## Ti0.5Hf0.5NiSn (F-43m, half-Heusler, 298 K)
Experimental results
thermal conductivity: 3.6 W/(m K)

## MnB
Experimental results
thermal conductivity: 7.7 W/(m K)

## Os (P63/mmc, hcp, 273 to 373 K)
Experimental results
thermal conductivity: 87.1 W/(m K)

## NbB2 (sample with resistivity 32 uohm cm at 25 C)
Experimental results
thermal conductivity: 16.7 W/(m K)

## CdGeP2
Experimental results
thermal conductivity: 8.36 W/(m K)

## Al2O3 (ceramic, 99.5% alumina, sintered, not fully dense, 673 K)
Experimental results
thermal conductivity: 11.7 W/(m K)

## Pb (fcc)
Experimental results
thermal conductivity: 34.9 W/(m K)

## Ni2B
Experimental results
thermal conductivity: 54.8 W/(m K)